Laboratory data

Experiment gives Bi2O(PO4)(OH) (smrkovecite) a monoclinic angle β of 107 °.
Experiments find that S (δ-S7, 163 K) has a monoclinic angle β of 92.15 °.
Experiment gives Li2SnO3 (β) a monoclinic angle β of 100.13 °.
Experiment gives Fe2Al9Si4O22(OH)2 (staurolite, 298 K) a monoclinic angle β of 90 °.
Experiments find that Mn2TiP12 has a monoclinic angle β of 115.23 °.
Experiment gives Mn(H2PO4)2(H2O)2 a monoclinic angle β of 94.75 °.
Experiments find that Cu1.57Bi4.57S8 (pavonite homologue N=3) has a monoclinic angle β of 115.6 °.
Experiments find that CsTmP4O12(H2O)6 has a monoclinic angle β of 90.96 °.
Experiments find that CaBeAsO4(OH) (bergslagite) has a monoclinic angle β of 90.2 °.
Experiment gives Hg3Bi2S2Cl8 (monoclinic) a monoclinic angle β of 116.65 °.
Experiments find that HoBr3(H2O)6 (monoclinic) has a monoclinic angle β of 93.32 °.
Experiment gives LiZr2(PO4)3 (low-temperature monoclinic NASICON phase) a monoclinic angle β of 125.98 °.
Experiment gives (NH4)2HAsO4 (monoclinic) a monoclinic angle β of 113 °.
Experiments find that PbCu(SO4)(OH)2 (linarite) has a monoclinic angle β of 102.65 °.
Experiment gives BaNb2O6 (monoclinic) a monoclinic angle β of 90.35 °.
Experiment gives Ir2Ga9 (Rh2Ga9 type) a monoclinic angle β of 95.46 °.
Experiment gives VO2 (VO2(B)) a monoclinic angle β of 106 °.
Experiment gives LiAlO2 (β (high-pressure form, monoclinic)) a monoclinic angle β of 93.18 °.
Experiments find that K2S2O7 (monoclinic) has a monoclinic angle β of 93.12 °.
Experiments find that Cr2Se3 (powder, M (monoclinic, I2/m), I2/m setting) has a monoclinic angle β of 90.77 °.
Experiment gives CsGaSe2 (CsGaSe2-II (low temperature), KInS2 type) a monoclinic angle β of 99.402 °.
Experiment gives WP2 (α, NbAs2 type) a monoclinic angle β of 119.37 °.
Experiment gives Pb4Te6Nb10O41 a monoclinic angle β of 99.27 °.
Experiments find that Ca3(SiO3OH)2(H2O)2 (afwillite) has a monoclinic angle β of 134.9 °.
Experiment gives (NH4)Ga2Ni(PO4)3(H2O)2 (monoclinic) a monoclinic angle β of 108.24 °.
Experiments find that Eu2O3 (B-type) has a monoclinic angle β of 99.98 °.
Experiments find that PbAs2S4 (scleroclase, substructure cell only) has a monoclinic angle β of 90 °.
Experiment gives La2NiMnO6 (ceramic, monoclinic double perovskite, 298 K) a monoclinic angle β of 89.899 °.
Experiment gives UMo5O12(OH)10 (mourite) a monoclinic angle β of 102.22 °.
Experiment gives Mo4O11 (η (monoclinic)) a monoclinic angle β of 94.3 °.
Experiments find that Al2Si4O10(OH)2 (pyrophyllite) has a monoclinic angle β of 100 °.
Experiments find that KAsSe3(H2O) has a monoclinic angle β of 101.02 °.